[measured] Fe55Co19Ga26 (Pm-3m, polycrystal, B2, slowly cooled alloy, B2 phase present on heating): Curie temperature = 576 °C
[measured] MnBi (hexagonal, first-order, coincides with structural transition): Curie temperature = 360 °C
[measured] Fe3O4 (magnetite, approximate): Curie temperature = 578 °C
[measured] Fe (commercially pure iron): Curie temperature = 775 °C
[measured] Ni (approximate): Curie temperature = 360 °C
[measured] Li0.35Zn0.2Ni0.1Fe2.35O4 (ceramic, spinel): Curie temperature = 527 °C
[measured] Sm2Fe17N3 (R-3m, rhombohedral Th2Zn17 type): Curie temperature = 470 °C
[measured] Ba2Zn2Fe12O22 (Y-type hexagonal ferrite): Curie temperature = 130 °C
[measured] Y1.64Eu0.10Lu0.30Ca0.96Fe4.04Ge0.96O12 (Ia-3d, film, garnet, nominal composition, LPE film): Curie temperature = 184 °C
[measured] Fe9S10 (pyrrhotite): Curie temperature = 290 °C
[measured] Fe (α, bcc): Curie temperature = 770 °C
[measured] Mn2Sb: Curie temperature = 277 °C
[measured] Mn0.736Fe2.264O4 (spinel): Curie temperature = 350 °C
[measured] Fe (α): Curie temperature = 765 °C
[measured] FeB: Curie temperature = 321 °C
[measured] CuFe2O4 (spinel): Curie temperature = 480 °C